Laboratory data

formula, source, elastic constant C55 [GPa]
"KAlSi3O8 (microcline, 298 K)", experimental, 23.8
Gd2(MoO4)3, experimental, 25.8
LiGaO2, experimental, 47.4
La2CuO4 (297 K), experimental, 65.8
"Fe2SiO4 (fayalite (olivine), adiabatic, recommended values, 298 K)", experimental, 46.5
"Mg2SiO4 (forsterite, ambient value from straight-line refit to 6 GPa, 298 K)", experimental, 81.2
"P (black phosphorus, axis 1 armchair, 3 layer normal)", experimental, 5.5
"SmAlO3 (orthorhombic perovskite, orthorhombic axes, Pbnm setting)", experimental, 144
"Mg0.845Fe0.155SiO3 (bronzite (orthopyroxene), 84.5 percent MgSiO3)", experimental, 76
"Co2SiO4 (olivine, 298 K)", experimental, 63.9
Mg2SiO4 (forsterite), experimental, 81.3
"Mg2GeO4 (olivine, 298 K)", experimental, 66.1